Experimental results

| composition | transition pressure [GPa], experimental |
|---|---|
| TeO2 (tetragonal, to orthorhombic (222) structure, ferroelastic transition) | 0.9 |
| Hg (tI2-Pa type, to mC6-Hg, 298 K) | 12 |
| ZrW2O8 (cubic, to orthorhombic, irreversible, approximate) | 0.21 |
| CaCO3 (calcite II, to calcite III) | 2.2 |